| compound | band gap [eV], experimental |
|---|---|
| GaSb (extrapolated to 0 K, Varshni fit, 0 K) | 0.81 |
| Al0.2Ga0.8As (film, low temperature, -400 mV bias, photocurrent onset) | 1.76 |
| ZnO (film, direct, lowest critical point energy E0A, epitaxial film, spectroscopic ellipsometry) | 3.37 |
| Al0.3Ga0.7As | 1.77 |
| Cu2S (approximate) | 1.2 |
| CdS (298 K) | 2.48 |
| CuAlSe2 | 2.71 |
| BaS (Fm-3m, NaCl type, indirect, X conduction band to Γ valence band, 2 K) | 3.81 |
| BiOI (p-type) | 1.78 |
| ZnSiP2 (I-42d, chalcopyrite) | 2.07 |
| OsP4 (P-1, powder, h, triclinic, thermal gap, twice the resistivity activation energy, resistivity vs temperature, 450 to 500 K) | 0.6 |
| Sm4GaSbS9 (orthorhombic) | 2.23 |